Reported measurements

[lab-measured] KBr (at 10000 nm, 293 K): refractive index = 1.5
[lab-measured] RbBr (at 750 nm): refractive index = 1.5